Experiment gives GdFe1.5Al0.5 (Fd-3m, MgCu2 type (C15)) a unit cell of a = 7.521 Å.

Experiment gives Na4Zr2Si10O26(H2O)10 (natrolemoynite) a unit cell of a = 10.515 Å, b = 16.25 Å, c = 9.1 Å.

Experiment gives Al4.95Si1.05O9.53 (mullite) a unit cell of a = 7.611 Å, b = 7.68 Å, c = 2.887 Å.

Experiments find that Fe4N (γ', precipitates in nitrided R6M5 steel surface) has a unit cell of a = 3.792 Å.

Experiment gives Na5GaO4 (orthorhombic) a unit cell of a = 10.26 Å, b = 5.95 Å, c = 18.06 Å.

Experiment gives PdSn3 (oC32) a unit cell of a = 17.2 Å, b = 6.47 Å, c = 6.5 Å.

Experiment gives Cu2Se (Fm-3m, cubic, high-temperature, 443 K) a unit cell of a = 5.84 Å.

Experiments find that GdNiAl11O19 (P63/mmc, powder, magnetoplumbite) has a unit cell of a = 5.577 Å, c = 21.853 Å.